Measured properties

When Cd (293 K) is measured, the thermal conductivity is 92 W/(m K). When Cd (293 K) is measured, the thermal conductivity is 100 W/(m K). Researchers measured Cu (electrolytic, 83 K) and found that its thermal conductivity is 544 W/(m K). Researchers measured C (Fd-3m, diamond, type IIa, 1000 K) and found that its thermal conductivity is 530 W/(m K). Researchers measured W (polycrystal, 100 K) and found that its thermal conductivity is 213 W/(m K). Researchers measured HfB2 (ceramic, hot-pressed at 2000 °C, no additive, 873 K) and found that its thermal conductivity is 79 W/(m K). When Ge is measured, the thermal conductivity is 56 W/(m K). Researchers measured ThO2 (approximate value, 673 K) and found that its thermal conductivity is 5.8 W/(m K).